Reported measurements

Researchers measured Cu2S (P21/c, chalcocite) and found that its density is 5.8 g/cm³.
Researchers measured (NH4)2HAsO4 (P21/c, monoclinic) and found that its density is 1.989 g/cm³.
When KF is measured, the density is 2.528 g/cm³.
When Ag0.7Pd0.3 is measured, the density is 10.9 g/cm³.
When Cu2MnAl (β, ordered Heusler, calculated from X-ray structure) is measured, the density is 6.6 g/cm³.
When CsZnHoTe3 (orthorhombic, calculated from X-ray cell, 153 K) is measured, the density is 5.847 g/cm³.
When Ca2(SiO3(OH))F(H2O) (bultfonteinite, calculated from X-ray cell) is measured, the density is 2.74 g/cm³.
Researchers measured BaNa0.5Os0.5O3 (perovskite, X-ray density) and found that its density is 6.827 g/cm³.
When RhAsTe (pyrite type, 298 K) is measured, the density is 8.66 g/cm³.
When CrSBr (Pmmn, 100 K) is measured, the density is 4.148 g/cm³.
Researchers measured MoF5 (monoclinic, 298 K) and found that its density is 3.5 g/cm³.
When CuFe2S3 (cubanite) is measured, the density is 4.11 g/cm³.
When In2Te3 is measured, the density is 5.8 g/cm³.
Researchers measured NaBr (initial density of shock-compression sample) and found that its density is 3.16 g/cm³.
Researchers measured NbSi2 (P6222, CrSi2 type) and found that its density is 5.65 g/cm³.
Researchers measured Ni(NH3)6Br2 and found that its density is 1.84 g/cm³.
When Na12Ca12Mg11(AlO2)59(SiO2)133(H2O)235 (Fd-3m, faujasite, typical hydrated composition, cations vary) is measured, the density is 1.91 g/cm³.
When Cu (listed as specific gravity) is measured, the density is 8.96 g/cm³.
Researchers measured Pb3Zn3(TeO6)(VO4)2 (P321, trigonal, X-ray density) and found that its density is 6.343 g/cm³.
When Zn4Si2O7(OH)2(H2O) (hemimorphite (calamine)) is measured, the density is 3.5 g/cm³.
Researchers measured Al2O3 (ceramic, electronic substrate) and found that its density is 3.9 g/cm³.
When PbBi2S4 (galenobismutite) is measured, the density is 6.9 g/cm³.
When U2Al3Cu7 (P6/mmm, CaCu5 type) is measured, the density is 8.94 g/cm³.
Researchers measured B and found that its density is 2.47 g/cm³.